Experimental results

## Gd2(MoO4)3 (at 1064 nm, orthorhombic, class mm2, d32)
Experimental results
second-harmonic coefficient: 2.42 pm/V

## SiO2 (at 632.8 nm, alpha-quartz, d111)
Experimental results
second-harmonic coefficient: 0.31 pm/V

## LiNbO3 (d33)
Experimental results
second-harmonic coefficient: 27 pm/V

## MgBaF4 (at 1060 nm, d32)
Experimental results
second-harmonic coefficient: 0.037 pm/V

## LiInS2 (at 2300 nm, d33)
Experimental results
second-harmonic coefficient: -16 pm/V

## Ba2NaNb5O15 (at 1064.2 nm, d33)
Experimental results
second-harmonic coefficient: -20 pm/V

## KNbO3 (at 1064 nm, d31, IRE sign convention, sign disputed)
Experimental results
second-harmonic coefficient: -11.3 pm/V

## LiIO3 (d14)
Experimental results
second-harmonic coefficient: 0.31 pm/V

## YCa4O(BO3)3 (at 1064.2 nm, d33)
Experimental results
second-harmonic coefficient: -1.6 pm/V

## K3Li2Nb5O15 (at 1060 nm, d33)
Experimental results
second-harmonic coefficient: 12.7 pm/V

## LiNbO3 (at 1150 nm, d22)
Experimental results
second-harmonic coefficient: 2.6 pm/V

## GaSe (at 10600 nm, d22)
Experimental results
second-harmonic coefficient: 54.4 pm/V

## LiNbO3 (d33, approximate)
Experimental results
second-harmonic coefficient: 27 pm/V

## Ag3SbS3 (at 10600 nm, pyrargyrite, d31)
Experimental results
second-harmonic coefficient: 7.8 pm/V

## CdSiP2 (d36, for mid-IR use)
Experimental results
second-harmonic coefficient: 84.5 pm/V

## NaNO2 (at 1064 nm, orthorhombic, d33)
Experimental results
second-harmonic coefficient: 0.094 pm/V

## KNbO3 (at 1313 nm, d33, absolute measurement)
Experimental results
second-harmonic coefficient: 16.1 pm/V

## NaNO2 (at 1064 nm, orthorhombic, d31)
Experimental results
second-harmonic coefficient: 0.074 pm/V

## LiGaO2 (at 1064 nm, d24, relative to quartz d11)
Experimental results
second-harmonic coefficient: 0.15 pm/V

## LiB3O5 (at 1064 nm, d333 (d33))
Experimental results
second-harmonic coefficient: 0.04 pm/V

## CdGeAs2 (d36)
Experimental results
second-harmonic coefficient: 282 pm/V

## ZnTe (at 10600 nm, cubic, d14)
Experimental results
second-harmonic coefficient: 92.1 pm/V

## CsBe2BO3F2 (R32, d11, relative to d36(KDP) = 0.39 pm/V)
Experimental results
second-harmonic coefficient: 0.5 pm/V

## NH4H2PO4 (at 694.3 nm, d14)
Experimental results
second-harmonic coefficient: 0.482 pm/V